Reported measurements

| compound | piezoelectric coefficient d33 [pC/N], experimental |
|---|---|
| PbTiO3 (ceramic, poled, along poling direction) | 53 |
| PbNb2O6 (ceramic, poled, ultrasonic frequency, 298 K) | 85 |
| Sc0.12Al0.88N (film, reactive magnetron sputtered) | 7.8 |
| Bi0.73Ba0.27Fe0.69Ti0.29Zn0.02O3 (ceramic, perovskite, coarse-grained, doped with 0.17 wt% MnO2) | 145 |
| LiNbO3 | 11 |
| BaTiO3 (tetragonal perovskite, single-domain, 298 K) | 86 |
| K0.44Na0.52Li0.04Nb0.86Ta0.10Sb0.04O3 (ceramic, tetragonal, untextured) | 300 |
| Na0.5Bi0.5TiO3 (Eu-doped) | 86 |
| PbNb2O6 (ceramic, poled, along poling direction) | 85 |
| BaTiO3 | 141 |
| K0.5Na0.5NbO3 (ceramic, hot pressed, 98.89% dense) | 160 |
| AlN (P63mc, wurtzite, converse effect, printed in pm/V) | 5.6 |